Laboratory data

As measured, U (4f7/2, for U) is found to have a core-level binding energy of 377.4 eV.
As measured, Nb (4s, approximate, metallic Nb residues in anodic film, for Nb) is found to have a core-level binding energy of 56.4 eV.
NiO (film, 2p3/2, main peak, Ni(II), for Ni) was studied experimentally, and its core-level binding energy equals 854 eV.
Pb (4d3/2, for Pb) was studied experimentally, and its core-level binding energy equals 434 eV.
AlF3 (β, Al 2s, for Al) was studied experimentally, and its core-level binding energy equals 122.3 eV.
As measured, Ir (4p3/2, for Ir) is found to have a core-level binding energy of 495 eV.
Hf0.59Sn0.27Ti0.34O2 (film, 4f5/2, PEALD film with C and Cl impurity, for Hf) was studied experimentally, and its core-level binding energy equals 19.51 eV.
NaNO3 (N 1s, for N) was studied experimentally, and its core-level binding energy equals 407.1 eV.
Pb0.98Ga0.02Te0.94Se0.06 (polycrystal, 2p1/2, for Ga) was studied experimentally, and its core-level binding energy equals 1144.2 eV.
SnO (film, 3d5/2, film 3-4 nm thick, for Sn) was studied experimentally, and its core-level binding energy equals 486.08 eV.
As measured, Al2O3 (film, O 1s, Al-O component, ALD film, for O) is found to have a core-level binding energy of 532.2 eV.
As measured, Re (4f7/2, for Re) is found to have a core-level binding energy of 40.3 eV.
VO2 (film, V 2p, component of native passive layer on Ti6Al4V film, overlaps O 1s satellites, for V) was studied experimentally, and its core-level binding energy equals 515.4 eV.
CuWO4 (3d5/2, for W) was studied experimentally, and its core-level binding energy equals 1810.7 eV.
SiO2 (2p, approximate, for Si) was studied experimentally, and its core-level binding energy equals 103 eV.
As measured, MnF2 (3s, upper multiplet peak, approximate, referenced to C 1s = 285.0 eV, for Mn) is found to have a core-level binding energy of 90.5 eV.